{"formula": "Fe (at 700 nm)", "source": "experimental", "reflectance [%]": 61.4}
{"formula": "FeCr2O4 (chromite, visible light)", "source": "experimental", "reflectance [%]": 12}
{"formula": "Sb2S3 (at 546 nm, stibnite, least principal value)", "source": "experimental", "reflectance [%]": 31.4}
{"formula": "SiO (amorphous, at 165.3 nm)", "source": "experimental", "reflectance [%]": 12}